composition	cohesive energy (lab-measured) [kJ/mol]
Mg (standard enthalpy of atomisation)	149
Ta (standard atomisation enthalpy)	774
V (sublimation enthalpy at 298 K, 298 K)	515.5
Y (sublimation enthalpy at 298 K, 298 K)	424.7
W (atomization energy)	837
CaS	925
Ag (enthalpy of atomization at 25 C, 298 K)	289
Re (sublimation enthalpy)	770
Zr (atomization enthalpy at 0 K, 0 K)	607
Be (enthalpy of atomization at 298.15 K, 298.15 K)	324.3
Na (atomisation enthalpy at 298 K, from standard state, 298 K)	107.9
Nb (Im-3m, A2 (bcc), enthalpy of sublimation at 298 K, 298 K)	721.7
Cd (sublimation enthalpy to atoms)	111.8
V (standard sublimation enthalpy, 298 K)	515.5
Ar (solid, sublimation enthalpy)	7.64
B (R-3m, β-rhombohedral, sublimation enthalpy)	570
S (standard enthalpy of atomisation)	278.5
Re (atomisation enthalpy at 25 C, 298 K)	774
Ti (P63/mmc, hcp, sublimation enthalpy, 298 K)	469.4
W	850
Sr (fcc)	166
CoS	805
Co (enthalpy of atomisation at 25 C, 298 K)	428
La (atomisation enthalpy)	435
Li (0 K)	157.7
Lu (sublimation (atomisation) enthalpy)	428
Cr (enthalpy of atomization)	396.6
Se (enthalpy of atomization)	227
Mg (atomization enthalpy at 0 K, 0 K)	145
Na (0 K)	108
Cu (heat of atomization at 25 C, 298 K)	339
K (atomisation enthalpy from standard state)	89.62